Measured properties

In the laboratory, Ti3SiC2 shows a Young's modulus of 325 GPa. In the laboratory, PbSe shows a Young's modulus of 64.8 GPa. According to lab measurements, Cu (polycrystal, hard-drawn wire, after first loading) has a Young's modulus of 123 GPa. In the laboratory, Cu (polycrystal, commercial purity C11000, 294 K) shows a Young's modulus of 110 GPa. According to lab measurements, Pd0.8815Al0.102Ru0.0165 (polycrystal, fcc solid solution, annealed) has a Young's modulus of 139 GPa. In the laboratory, Al2O3 (ceramic, typical value) shows a Young's modulus of 379 GPa. According to lab measurements, Cu60Zr40 (amorphous, 293 K) has a Young's modulus of 74.5 GPa. In the laboratory, SiO2 (amorphous, silica fibre, >99.5% SiO2) shows a Young's modulus of 72 GPa.